Reported measurements

| composition | heat of adsorption [kJ/mol], experimental |
|---|---|
| Ni ((100) face, dissociative, differential heat at zero coverage, for O2, 300 K) | 550 |